## Cu (standard atomisation enthalpy)
Experimental results
cohesive energy: 339 kJ/mol

## In (atomisation enthalpy at 298 K, 298 K)
Experimental results
cohesive energy: 243 kJ/mol

## P (white, enthalpy of atomisation at 298 K, 298 K)
Experimental results
cohesive energy: 314.64 kJ/mol

## Tl (hcp, standard enthalpy of atomisation, 298 K)
Experimental results
cohesive energy: 182.2 kJ/mol

## Mg (enthalpy of atomisation at 298 K, 298 K)
Experimental results
cohesive energy: 146 kJ/mol

## Fe (standard enthalpy of atomization at 298 K, 298 K)
Experimental results
cohesive energy: 404.5 kJ/mol

## Cs (standard enthalpy of atomization, not 0 K)
Experimental results
cohesive energy: 76.06 kJ/mol

## Re (standard enthalpy of atomisation)
Experimental results
cohesive energy: 769.9 kJ/mol

## Re (standard enthalpy of atomization, 298 K)
Experimental results
cohesive energy: 774 kJ/mol

## Mg (atomization enthalpy at 25 C, 298 K)
Experimental results
cohesive energy: 147.1 kJ/mol

## Rb
Experimental results
cohesive energy: 82.2 kJ/mol

## Cd (enthalpy of atomization at 298 K, 298 K)
Experimental results
cohesive energy: 113 kJ/mol

## Po (enthalpy of atomisation at 298 K, 298 K)
Experimental results
cohesive energy: 146 kJ/mol

## Sn (standard enthalpy of atomization)
Experimental results
cohesive energy: 301.2 kJ/mol

## Pr (enthalpy of atomization at room temperature, 298 K)
Experimental results
cohesive energy: 356 kJ/mol

## Na (sublimation enthalpy at 298 K, 298 K)
Experimental results
cohesive energy: 108.4 kJ/mol

## Li (Im-3m, bcc, sublimation enthalpy)
Experimental results
cohesive energy: 161 kJ/mol

## Si (enthalpy of atomisation at 298 K, 298 K)
Experimental results
cohesive energy: 450 kJ/mol

## Cu (ccp, heat of atomization at 298 K, 298 K)
Experimental results
cohesive energy: 339 kJ/mol

## AgI (enthalpy of atomisation at 298.15 K, 298.15 K)
Experimental results
cohesive energy: 453.23 kJ/mol

## Ru (atomisation enthalpy at 298 K, 298 K)
Experimental results
cohesive energy: 651 kJ/mol

## Ti (P63/mmc, hcp)
Experimental results
cohesive energy: 468.92 kJ/mol

## Ca (fcc, atomization enthalpy at 298 K, 298 K)
Experimental results
cohesive energy: 176.6 kJ/mol

## Sm (enthalpy of atomisation)
Experimental results
cohesive energy: 206.7 kJ/mol